Reported measurements

Ru (inclusion in Sr2RuO4-Ru eutectic crystal, in SQUID junction) | experimental | superconducting temperature 0.5 K
Tl2Ba2Ca2Cu3O10 (nominal oxygen content) | experimental | superconducting temperature 128 K
YBa2Cu3O7 (film, approximate, c-axis film on SrTiO3 (001)) | experimental | superconducting temperature 90 K
Tl0.7LaSrCuO5 (P4/mmm, TlBa2CuO5 type, onset, nominal composition) | experimental | superconducting temperature 40 K